## Al2O3 (ceramic, alumina ceramic, density 3.72 g/cm3)
Experimental results
linear thermal expansion coefficient: 8.2 10⁻⁶/K

## Ti (polycrystal, alpha, commercial purity, 99.5% Ti, 298 to 589 K)
Experimental results
linear thermal expansion coefficient: 9.4 10⁻⁶/K